Experimental results

formula	density (lab-measured) [g/cm³]
Mg3P2	2.02
NiCO3 (R-3c, calcite type, 299 K)	4.3886
MgF2 (P42/mnm, sellaite, calculated from X-ray cell)	3.14
Ga2O	4.77
Ba2(AlO2)4(SiO2)6(H2O)8 (edingtonite)	2.777
RbMnF3	4.31
CaNb2O6 (fersmite, natural mineral, about 6 wt% rare-earth oxides and 2 wt% TiO2)	4.79
LiGa(MoO4)2	4.13
AsI3 (298 K)	4.73
BaCo0.5Re0.5O3 (perovskite, from unit-cell volume)	7.734
NbN0.751 (tetragonal, 300 K)	8.32
Co (hcp, 298 K)	8.71
Mg2BN2Br (powder, monoclinic, X-ray density)	3.004
Cs3Sb	4.54
Al (cubic)	2.702
MnAl2(SO4)4(H2O)22 (apjohnite)	1.78
FeSiO3 (Pbca, orthoferrosilite (enstatite type), 298 K)	3.998
CaZn2Si2O7(H2O) (Ama2, junitoite)	3.5
Na2HAsO4(H2O)12 (monoclinic)	1.74
Al(OH)3 (monoclinic, 298 K)	2.42
FeO(OH) (lepidocrocite, approximate, natural mineral)	4.09
Tl2SiF6 (Fm-3m, cubic)	5.72
Fe3(PO4)2(OH)2 (barbosalite)	3.6
Al2O3 (R-3c, ruby, lightly Cr-doped)	3.98
Ti2S3	3.58
Fe3O4 (magnetite, 298 K)	5.18
PbO (Pbcm, yellow, orthorhombic (massicot), 303 K)	9.63
WS2	7.51
In4Cl7	3.8
Fe (cubic, 298 K)	7.8672
SiO2 (cristobalite, listed as specific gravity)	2.3
Mn3Si (low temperature form)	6.71